compound, source, shear modulus [GPa]
"NaCl (isotropic average from single-crystal constants, 300 K)", measured, 15
"Ce (low reliability, 293 K)", measured, 13
Cu, measured, 46
"KCl (polycrystal, cubic, 293 K)", measured, 10
Ag (along [111]), measured, 19
"Cd (single-crystal modulus for specimen axis along the given direction, in the basal plane)", measured, 25
"ThO2 (ceramic, 1.7% porosity, 98% purity, sintered at 1850 C, 773 K)", measured, 85
CsBr, measured, 8.8
AgCl, measured, 7.1
"KPb2Cl5 (P21/c, G44, approximate)", measured, 11
"SiO2 (amorphous, silica glass)", measured, 31
"W (bcc, 298 K)", measured, 157